Laboratory data

formula, source, elastic constant C44 [GPa]
"Au (cubic, 298 K)", measured, 42.4
NaCl (rock salt), measured, 12.7
Cu (fcc), measured, 75.8
"MgO (Fm-3m, periclase (rocksalt), adiabatic, 298 K)", measured, 154.4
NaBrO3, measured, 15.06
"KC8 (stage-1, from TA phonon dispersion slope, 295 K)", measured, 2.82
AlN, measured, 124.6
"ZnSe (F-43m, sphalerite)", measured, 39.6
"InSb (F-43m, zincblende, extrapolated to 0 K from 4.2 K, at 10 MHz, 0 K)", measured, 31.32
KI (295.55 K), measured, 3.75
"(Mg0.85Fe0.11)2SiH0.16O4 (Fd-3m, hydrous ringwoodite (γ), hydrous, 1.0 wt% H2O, fit extrapolated to zero pressure, 298 K)", measured, 112.2
"Fe (Im-3m, bcc, 573 K)", measured, 111.1
"SiO2 (amorphous, fused silica)", measured, 31
"Bi12GeO20 (I23, 300 K)", measured, 25.5
KBr (873 K), measured, 4.3
"AgI (α (bcc), 613 K)", measured, 6.3
"C (P63/mmc, graphite)", measured, 4.5
"HgS (β, 300 K)", measured, 26.4
SiO2 (α-quartz), measured, 57.9
CdTe, measured, 20
GaS, measured, 9.96
"V3Si (Pm-3n, A15, 298 K)", measured, 80.99
Co, measured, 75.5
"Cu (fcc, 298 K)", measured, 75